Values from experiment

SiO (film, antireflection coating) by measurement -> refractive index 1.9
Ni (at 484 nm, 298 K) by measurement -> refractive index 1.71
ZnS (P63mc, at 589 nm, wurtzite, anisotropic crystal) by measurement -> refractive index 2.35
Si (at 2554 nm, 275 K) by measurement -> refractive index 3.4347
Cu (film, at 600 nm, vacuum-deposited thin film) by measurement -> refractive index 0.186
CePO4(H2O) (at 589 nm, rhabdophane, natural mineral, mixed rare earths, along c) by measurement -> refractive index 1.7
ZnS (P63mc, at 589 nm, wurtzite, artificial crystals, along c) by measurement -> refractive index 2.378
Mg(BO2)(OH) (at 589 nm, szaibelyite, middle principal value) by measurement -> refractive index 1.646